Values from experiment

Experiments find that Ba0.24Co4Sb12 (filled skutterudite, 298 K) has a thermal conductivity of 4.8 W/(m K).
Experiments find that Zn0.97Ni0.03O (polycrystal, 1000 K) has a thermal conductivity of 5 W/(m K).